Experimental results

As measured, Ag2S (mixed conductor, conductivity listed at 200 C, for Ag) is found to have an activation energy of ionic conduction of 0.1 eV.
As measured, Na2SiO3 (polycrystal, effective activation energy, for Na) is found to have an activation energy of ionic conduction of 1.06 eV.
As measured, KCl (undoped) is found to have an activation energy of ionic conduction of 0.99 eV.
As measured, Cu2HgI4 (polycrystal, α, superionic phase, pressed pellet, for Cu) is found to have an activation energy of ionic conduction of 0.11 eV.
As measured, NaCl (intrinsic, vacancy contribution, for Cl) is found to have an activation energy of ionic conduction of 1.98 eV.
As measured, H3OClO4 (solid, for H, 263 to 321 K) is found to have an activation energy of ionic conduction of 0.37 eV.
Cu2S (β, sigma*T Arrhenius form, Cu vacancy density 3e18 to 8.4e19 cm-3, for Cu, 423 to 673 K) was studied experimentally, and its activation energy of ionic conduction equals 0.24 eV.
As measured, PbF2 (for F, 373 K) is found to have an activation energy of ionic conduction of 0.45 eV.
(ZrO2)0.9(Sc2O3)0.1 (ceramic, cubic stabilised zirconia, for O) was studied experimentally, and its activation energy of ionic conduction equals 0.65 eV.
NaCl (intrinsic, from sigma T, for Na) was studied experimentally, and its activation energy of ionic conduction equals 2.06 eV.
As measured, Ce0.8Sm0.1Ca0.1O1.85 (total conductivity, oxygen content nominal, for O) is found to have an activation energy of ionic conduction of 0.8 eV.
As measured, Na4Al22O35 (P63/mmc, β-alumina, excess Na2O introduced at 750 C, for Na) is found to have an activation energy of ionic conduction of 0.3 eV.
As measured, Li3.5Si0.5P0.5O4 (for Li) is found to have an activation energy of ionic conduction of 0.52 eV.
KN3 (powder, pressed powder, 393 to 503 K) was studied experimentally, and its activation energy of ionic conduction equals 1.3 eV.
Li5AlO4 (for Li) was studied experimentally, and its activation energy of ionic conduction equals 1.24 eV.
As measured, Na2.9W0.1P0.9S4 (for Na) is found to have an activation energy of ionic conduction of 0.22 eV.